{"formula": "GaP (F-43m, zincblende, 300 K)", "source": "experimental", "electron affinity [eV]": 3.65}